Reported measurements

composition	linear thermal expansion coefficient (experimental) [10⁻⁶/K]
H2 (P63/mmc, hcp, parahydrogen, in equilibrium with vapor, along a, 5 K)	33
TiB2 (along a, 300 to 1000 K)	6.6
Ti2AlN (211 MAX phase, along c)	7
KZr2P3O12 (ceramic, NASICON (NZP) type, sintered, microcracked, not fully dense)	1
CaMg(CO3)2 (R-3, dolomite, along a, 297 to 973 K)	6.2
NbZr(PO4)3 (along c, 298 to 1273 K)	1.2
Sm3S4	12
PrFe4Sb12 (Im-3, skutterudite, 125 to 300 K)	11
Al6Si2O13 (mullite, average over directions)	5.3
NaClO3 (powder, 490 K)	65
AlSb (F-43m, sphalerite, 300 K)	4.2
Be2C (300 to 473 K)	7.7
Ta (mean, mostly over 0-100 C)	6.6
Si3N4 (ceramic, technical ceramic, density 3.2 g/cm3)	4
SnTe (300 K)	21
Mo0.817W0.183 (provisional values, well-annealed alloy, 1800 K)	8.2
SiC (α, 293 K)	3.3
ZrC0.957 (Fm-3m, NaCl type, 296 to 975 K)	6.9
Si (<100> silicon, 293 to 673 K)	3.2
Al (fibre)	24
SiO2 (amorphous, silica glass, mean linear coefficient, 273 to 1273 K)	0.5
Nb2Be17 (polycrystal, 300 to 1755 K)	16
SrMn0.5Nb0.5O3 (in air, oxygen content 3-δ, 923 to 1223 K)	12
Zr (P63/mmc, α, hcp, 873 to 973 K)	8.9